Values from experiment

| composition | standard entropy [J/(mol K)], measured |
|---|---|
| Ca12Al14O33 (mayenite, 298 K) | 1044.7 |
| Ir (298 K) | 35 |
| Ca3Al2O6 (298.15 K) | 205.9 |
| Bi (298 K) | 56.53 |
| Mn (I-43m, A12, 298 K) | 31.76 |
| Nb (298 K) | 36.55 |
| Na2SO4 (298 K) | 145.9 |
| CaAl2Si2O8 (anorthite, 298 K) | 199.3 |
| SiO2 (low cristobalite, 298.15 K) | 43.396 |
| Na2S2O3 (298 K) | 155 |
| MgI2 (trigonal) | 134 |
| GaCl3 (298 K) | 135.14 |